composition, source, linear thermal expansion coefficient [10⁻⁶/K]
"In0.998Pb0.002 (along c, 100 K)", experimental, 22
Ge25Se75 (amorphous), experimental, 22
"Cu2O (minimum of expansion curve, 80 K)", experimental, -3
"Cu (mean, from total elongation 0-100 °C, 273 to 373 K)", experimental, 16.5
"ZnFe2O4 (spinel, listed for 800 °C)", experimental, 7
SiC (298 to 573 K), experimental, 3.9
"Al2O3 (ceramic, insulating substrate material)", experimental, 7.2
LaH2 (300 to 923 K), experimental, 10.6
"InN (in the basal plane, 300 K)", experimental, 3.9
Ni (293 to 773 K), experimental, 15.2
Co (273 to 373 K), experimental, 15
"Mg(OH)2 (brucite, along c)", experimental, 44.7
"SiO2 (amorphous, 293 to 573 K)", experimental, 0.594
"LiTaO3 (above the Curie temperature, paraelectric phase, along a)", experimental, 21
"Cd (along c, 500 K)", experimental, 41.9
"La0.99Ca0.01Nb0.99Al0.01O4 (I41/a, tetragonal scheelite-type, average above the monoclinic-tetragonal transition; slightly oxygen-deficient (O4-delta))", experimental, 8.9
"Al2O3 (ceramic, 99.9% pure, 298 K)", experimental, 6.4
LaCr0.8Co0.2O3 (ceramic), experimental, 14.6
SrTiO3 (300 to 1000 K), experimental, 11.1
"(ZrO2)0.92(Y2O3)0.08 (ceramic, approximate value, 293 to 1273 K)", experimental, 11
"Ba (bcc, 293 K)", experimental, 18.4
"ThO2 (Fm-3m, fluorite, 293 to 1473 K)", experimental, 9.58
MoSi2 (mean from room temperature to an upper limit between 1205 and 1580 C), experimental, 9.18
"ZnS (F-43m, zincblende)", experimental, 6.48
"Al2O3 (sapphire, 298 to 573 K)", experimental, 7.8
"Mo (Im-3m, bcc, 800 K)", experimental, 5.7
LaSi2 (293 to 843 K), experimental, 7.8
"FeTe2 (along a, 600 K)", experimental, 38
"Cu (polycrystal, oxygen-free copper, 99.95% Cu, 298 to 573 K)", experimental, 17.7
InSb (190 K), experimental, 4.35
"RbCl (cubic, temperature range uncertain)", experimental, 38.5
"CaCO3 (aragonite, along principal axis 1, 313 K)", experimental, 35